compound & method & magnetic anisotropy constant [MJ/m³] \\
\hline
Fe2O3 (γ, 298 K) & experiment & -0.0046 \\
Gd2Fe14B (P42/mnm, 4.2 K) & experiment & 0.55 \\
Ni (fcc, 300 K) & experiment & -0.0045 \\
Mn1.55Fe1.45O4 (90 K) & experiment & -0.0155 \\